Reported measurements

HfSe2 (P-3m1, CdI2 type, in the basal plane, 298 K) | experimental | static permittivity 38
AlSb | experimental | static permittivity 11
Bi1.5Zn0.92Nb1.5O6.92 (ceramic, at microwave (GHz) frequency) | experimental | static permittivity 126
Ca0.7Nd0.2TiO3 (ceramic, at microwave frequency) | experimental | static permittivity 107
Bi2(Zn0.3333Nb0.6667)2O7 (Fd-3m, film, cubic pyrochlore, sol-gel film fired at 600 °C, weakly crystallized) | experimental | static permittivity 95
Al0.91Sc0.09N (film, c-textured film, near 2 GHz, along c) | experimental | static permittivity 12
BaTiO3 (tetragonal, in the basal plane, 298 K) | experimental | static permittivity 2920
HfO2 (film, monoclinic, approximate) | experimental | static permittivity 19
SrTiO3 (perovskite, 298 K) | experimental | static permittivity 330
SiO2 (amorphous, film, oxygen-implanted surface oxide, annealed at 1150 C) | experimental | static permittivity 3.8
Pb0.16La0.56(Mg0.5W0.5)O3 (ceramic, at microwave frequency) | experimental | static permittivity 29
TiO2 (I41/amd, anatase, at 1 MHz, 298 K) | experimental | static permittivity 31
PbMg0.0473Nb0.0947Zr0.416Ti0.442O3 (ceramic, perovskite, poled, constant stress (free), along poling direction, 298 K) | experimental | static permittivity 2430
PbSe (1e+17 carriers per cm³, n-type, 300 K) | experimental | static permittivity 203
CaSO4(H2O)2 (along x3, 298 K) | experimental | static permittivity 10
Ba3ZnTa2O9 (ceramic, at microwave frequencies) | experimental | static permittivity 28
SiO2 (quartz, at 900 GHz, in the basal plane, 298 K) | experimental | static permittivity 4.5
Bi2Se3 (R-3m, trigonal, in the basal plane) | experimental | static permittivity 113
ZnSiP2 (I-42d, along c, 300 K) | experimental | static permittivity 11
BaCl2(H2O)2 (at 60 MHz, 298 K) | experimental | static permittivity 9.4
Ba2NaNb5O15 (unclamped (constant stress), along c, 298 K) | experimental | static permittivity 51
Mg3Eu4Al44O75 (ceramic, microwave frequency (GHz)) | experimental | static permittivity 17
Na0.4512Bi0.4512Ba0.0576Sr0.04TiO3 (ceramic, perovskite, at 1 kHz) | experimental | static permittivity 2100
Ca0.68Nd0.08Sm0.2Ti0.8Al0.2O3 (ceramic, at microwave frequency) | experimental | static permittivity 58